- CuSbS2 (film, optical absorption): optical gap (lab-measured) 1.6 eV
- La2Sn2O7 (powder, cubic, hydrothermal powder, 13 nm crystallites, from absorption edge, UV-vis diffuse reflectance): optical gap (lab-measured) 3.9 eV
- TiO2 (I41/amd, film, anatase, on quartz, annealed in air at 700 °C, optical transmission and reflection): optical gap (lab-measured) 3.4 eV
- ZnO (film, as-grown PLD film, absorption edge, optical transmittance): optical gap (lab-measured) 3.2 eV
- ZnO (P63mc, film, wurtzite, nanostructured film, annealed at 500 C, UV-vis absorption edge): optical gap (lab-measured) 3.3 eV
- SnO2 (tetragonal, direct): optical gap (lab-measured) 3.8 eV
- In2O3 (film, 8.1e+20 carriers per cm³, Sn-doped (ITO), sputtered then nitrogen annealed, Burstein-Moss shifted): optical gap (lab-measured) 4.2 eV
- BiFeWO6: optical gap (lab-measured) 2.4 eV
- C60 (optical absorption edge): optical gap (lab-measured) 1.7 eV
- Cu2FeSnS4 (film, spray pyrolysis, 280 °C substrate): optical gap (lab-measured) 1.5 eV
- NaBi0.08Ta0.92O3 (diffuse reflectance): optical gap (lab-measured) 2.9 eV
- YNbO4 (luminescence excitation spectrum): optical gap (lab-measured) 4.4 eV
- Cs2TiBr6 (film, as-deposited): optical gap (lab-measured) 1.8 eV
- ZrSe3 (P21/m, ZrSe3 type, optical absorption): optical gap (lab-measured) 1.2 eV
- Ag2In2SiS6 (150 K): optical gap (lab-measured) 2.1 eV
- Ge15Se85 (amorphous, film, PECVD, as-deposited, contains hydrogen, Tauc plot): optical gap (lab-measured) 2.0 eV